Laboratory data

Measurements on Na2Ca(SO4)2(H2O)1.5 (P21/m, at 589 nm, antofagastaite, greatest principal value) yield a refractive index of 1.5.
Measurements on AgCl (at 700 nm, 297 K) yield a refractive index of 2.
Measurements on SrCO3 (at 589 nm, strontianite, natural, 0.5 wt% BaO, 0.3 wt% CaO, greatest principal value) yield a refractive index of 1.7.
Measurements on MgFe4(SO4)6(OH)2(H2O)20 (at 589 nm, magnesiocopiapite, middle principal value) yield a refractive index of 1.5.